The gap is 1.62 eV for Cu3TbS3 and 0 eV for Tb2Mo3Si4.